CaFe2O4 (for Ca, 1073 to 1473 K) was studied experimentally, and its diffusion prefactor D0 equals 30 cm²/s. Fe (α, for H) was studied experimentally, and its diffusion prefactor D0 equals 0.00088 cm²/s. Th (polycrystal, β, for Fe) was studied experimentally, and its diffusion prefactor D0 equals 0.004 cm²/s. Ag0.876In0.124 (for In, 773 to 1173 K) was studied experimentally, and its diffusion prefactor D0 equals 0.57 cm²/s. As measured, Co0.9Ni0.1 (chemical interdiffusion, for Ni, 1153 to 1573 K) is found to have a diffusion prefactor D0 of 1.76 cm²/s. Si (interstitial Fe+, intrinsic Si, for Fe, 303 to 673 K) was studied experimentally, and its diffusion prefactor D0 equals 0.0014 cm²/s. GaAs (erfc fit to bulk part of profile, near-surface part ignored, for Fe) was studied experimentally, and its diffusion prefactor D0 equals 0.042 cm²/s. Ti (polycrystal, β, lower-energy term of two, for P, 1223 to 1873 K) was studied experimentally, and its diffusion prefactor D0 equals 0.00362 cm²/s.